{"formula": "Ge4Bi2Te7 (trigonal)", "source": "lab-measured", "unit cell": "a = 4.282 Å"}
{"formula": "YBa2Cu3O7 (film, undoped, annealed 870 C 20 h, oxygenated at 500 C)", "source": "lab-measured", "unit cell": "c = 11.693 Å"}
{"formula": "SrI2(H2O)6 (P321)", "source": "lab-measured", "unit cell": "a = 8.604 Å, c = 4.268 Å"}
{"formula": "Ti9Zn2Ru18B8 (P4/mbm, 298 K)", "source": "lab-measured", "unit cell": "a = 17.552 Å, c = 2.97 Å"}
{"formula": "WC0.45 (P-31m, ε-W2C, trigonal, composition from chemical analysis)", "source": "lab-measured", "unit cell": "a = 5.181 Å, c = 4.722 Å"}
{"formula": "Zr4Ir2N (Fd-3m, eta (filled Ti2Ni type))", "source": "lab-measured", "unit cell": "a = 12.35 Å"}
{"formula": "As (α, 299 K)", "source": "lab-measured", "unit cell": "a = 3.76 Å, c = 10.548 Å"}
{"formula": "Ti2SnC (P63/mmc, Cr2AlC type)", "source": "lab-measured", "unit cell": "c = 13.63 Å"}
{"formula": "I (orthorhombic, 298 K)", "source": "lab-measured", "unit cell": "a = 7.27 Å, b = 9.79 Å, c = 4.79 Å"}
{"formula": "Fe2O3 (R-3c, powder, hematite, hydrothermal, annealed at 673 K, 36 nm crystallites, 0.35% water loss)", "source": "lab-measured", "unit cell": "a = 5.039 Å, c = 13.76 Å"}
{"formula": "RuAsSe (arsenopyrite type, 298 K)", "source": "lab-measured", "unit cell": "b = 6.067 Å"}
{"formula": "Cs (Im-3m, bcc, 263 K)", "source": "lab-measured", "unit cell": "a = 6.14 Å"}
{"formula": "NaNbO3 (film, epitaxial on (100) SrTiO3, pseudocubic cell)", "source": "lab-measured", "unit cell": "a = 3.904 Å"}
{"formula": "ZrH1.67 (ε (fct))", "source": "lab-measured", "unit cell": "a = 4.885 Å, c = 4.582 Å"}
{"formula": "Ca(HSeO3)2(H2O)", "source": "lab-measured", "unit cell": "a = 6.911 Å, b = 7.369 Å, c = 6.739 Å"}
{"formula": "EuSO4 (powder)", "source": "lab-measured", "unit cell": "a = 8.364 Å"}
{"formula": "Ni6S5 (orthorhombic)", "source": "lab-measured", "unit cell": "a = 3.254 Å, b = 11.334 Å, c = 16.43 Å"}
{"formula": "Ni21Sn2B6 (Fm-3m, C6Cr23 type)", "source": "lab-measured", "unit cell": "a = 10.59 Å"}
{"formula": "K4Au6S5 (P-62c, hexagonal)", "source": "lab-measured", "unit cell": "a = 9.631 Å, c = 9.856 Å"}
{"formula": "PtAs2 (Pa-3, sperrylite, pyrite type)", "source": "lab-measured", "unit cell": "a = 5.986 Å"}
{"formula": "K3UF7 (Fm-3m, α, cubic)", "source": "lab-measured", "unit cell": "a = 9.21 Å"}
{"formula": "CuBiS2 (emplectite)", "source": "lab-measured", "unit cell": "b = 3.92 Å"}
{"formula": "Ca6Ba(SiO4)2(SO4)2O (gazeevite)", "source": "lab-measured", "unit cell": "a = 7.154 Å, c = 25.124 Å"}
{"formula": "PmF3 (P63cm, same c for Z=6 and Z=2 cells, 290 K)", "source": "lab-measured", "unit cell": "c = 7.19 Å"}